{"formula": "C (diamond, 298 K)", "source": "measured", "microindentation hardness [kgf/mm²]": 8400}